{"formula": "MgAl2O4 (cubic, 298 K)", "source": "experimental", "elastic constant C12 [GPa]": 155.4}
{"formula": "CdSe (hexagonal, point group 6mm)", "source": "experimental", "elastic constant C12 [GPa]": 45.2}
{"formula": "KCl (Fm-3m, sylvite, 298 K)", "source": "experimental", "elastic constant C12 [GPa]": 6.9}
{"formula": "Nb (bcc)", "source": "experimental", "elastic constant C12 [GPa]": 129}
{"formula": "Rb (Im-3m, bcc, 298 K)", "source": "experimental", "elastic constant C12 [GPa]": 2.5}
{"formula": "InAs (F-43m, zinc blende, 300 K)", "source": "experimental", "elastic constant C12 [GPa]": 45.26}
{"formula": "LiIO3 (α)", "source": "experimental", "elastic constant C12 [GPa]": 31.9}
{"formula": "InAs (F-43m, zincblende, n-type, 298 K)", "source": "experimental", "elastic constant C12 [GPa]": 45.26}
{"formula": "Eu3Fe5O12 (Ia-3d, garnet)", "source": "experimental", "elastic constant C12 [GPa]": 107}
{"formula": "Be (hexagonal, 75 K)", "source": "experimental", "elastic constant C12 [GPa]": 27.6}
{"formula": "GaAs", "source": "experimental", "elastic constant C12 [GPa]": 53}
{"formula": "MgSiO3 (perovskite (orthorhombic), 298 K)", "source": "experimental", "elastic constant C12 [GPa]": 117}
{"formula": "Hf (α, adiabatic, 298 K)", "source": "experimental", "elastic constant C12 [GPa]": 77.2}
{"formula": "EuF2 (Fm-3m, fluorite, 300 K)", "source": "experimental", "elastic constant C12 [GPa]": 43.4}
{"formula": "UO2 (fluorite, 298 K)", "source": "experimental", "elastic constant C12 [GPa]": 116}
{"formula": "Na (Im-3m, bcc, 299 K)", "source": "experimental", "elastic constant C12 [GPa]": 6.47}
{"formula": "LiNbO3 (constant electric field)", "source": "experimental", "elastic constant C12 [GPa]": 57.91}
{"formula": "Ni", "source": "experimental", "elastic constant C12 [GPa]": 151}
{"formula": "CdIn2S4 (300 K)", "source": "experimental", "elastic constant C12 [GPa]": 24.6}
{"formula": "Mo (Im-3m, bcc)", "source": "experimental", "elastic constant C12 [GPa]": 163}
{"formula": "Pd (80 K)", "source": "experimental", "elastic constant C12 [GPa]": 178}
{"formula": "Ge", "source": "experimental", "elastic constant C12 [GPa]": 48.25}